Values from experiment

By experiment, one obtains for Pb (calorimetric, 0 K) a Debye temperature of 102 K. By experiment, one obtains for Tl (fit where Cv is about half the Dulong-Petit value, calorimetric) a Debye temperature of 96 K. By experiment, one obtains for Au (mostly from very low temperature heat capacity, calorimetric) a Debye temperature of 165 K. Measurements on Cu2GeS3 (high-temperature phase) yield a Debye temperature of 254 K. Measurements on Nb (calorimetric) yield a Debye temperature of 277 K. Measurements on Ba8Ni3Si43 (Pm-3n, clathrate type-I, resistivity) yield a Debye temperature of 440 K. Measurements on Mg3Cd yield a Debye temperature of 290 K. Measurements on Al (fcc, from elastic data, elastic) yield a Debye temperature of 438 K. Measurements on U (measured at about half the Debye temperature) yield a Debye temperature of 207 K. Measurements on Bi (high-temperature value, from half the Debye temperature up to it, calorimetric) yield a Debye temperature of 120 K. By experiment, one obtains for Mn (effective value at T near half the Debye temperature, calorimetric) a Debye temperature of 420 K. By experiment, one obtains for Lu (calorimetric, 293 K) a Debye temperature of 159 K. Measurements on Cr (low-temperature value) yield a Debye temperature of 630 K. Measurements on GaAs (calorimetric, 273.2 K) yield a Debye temperature of 362 K. By experiment, one obtains for Mg (extrapolated to 0 K, calorimetric, 0 K) a Debye temperature of 403.3 K. Measurements on Sn (tetragonal, effective value at T near half the Debye temperature, calorimetric) yield a Debye temperature of 140 K. Measurements on Zr (P63/mmc, hcp, low-temperature limit (0 K), calorimetric) yield a Debye temperature of 291 K. Measurements on K (Debye fit where heat capacity is half the Dulong-Petit value, calorimetric) yield a Debye temperature of 100 K. By experiment, one obtains for Cs8Cd4Sn42 (type-I clathrate, diffraction) a Debye temperature of 179 K. By experiment, one obtains for Li (Im-3m, bcc, low-temperature limit, calorimetric) a Debye temperature of 335 K. By experiment, one obtains for HfV2 (Laves phase, calorimetric) a Debye temperature of 187 K. By experiment, one obtains for Ar (solid, from low-temperature heat capacity, calorimetric) a Debye temperature of 92 K. Measurements on As2O5 (determined at T near half the Debye temperature, calorimetric) yield a Debye temperature of 240 K. By experiment, one obtains for Ge (from low-temperature heat capacity, calorimetric) a Debye temperature of 374 K.